In the laboratory, GaF3 shows a formation enthalpy of -1180 kJ/mol.
According to lab measurements, TeBr4 (298.15 K) has a formation enthalpy of -184 kJ/mol.
According to lab measurements, FeI2 (trigonal) has a formation enthalpy of -116 kJ/mol.
In the laboratory, CoSi2 (298 K) shows a formation enthalpy of -99 kJ/mol.